Laboratory data

compound & method & magnetic order \\
\hline
La0.5Ca0.45Na0.05MnO3 (powder) & experiment & ferromagnetic \\
Mn3GaN (Pm-3m, perovskite) & experiment & antiferromagnetic \\
NiO (rock-salt, type II) & experiment & antiferromagnetic \\
Tb0.63Y0.37 & experiment & antiferromagnetic \\
PrFeO3 (Pnma, G-type order of Fe moments, purely Gx) & experiment & antiferromagnetic \\
PrNi2Si2 & experiment & antiferromagnetic \\
CrF3 (R-3c, rhombohedral) & experiment & antiferromagnetic \\